Reported measurements

Nb2Be17 (mean, 80-1200 F, 300 to 922 K) by measurement -> linear thermal expansion coefficient 13.1 10⁻⁶/K
AlN (P63mc, wurtzite, 298 to 473 K) by measurement -> linear thermal expansion coefficient 3.5 10⁻⁶/K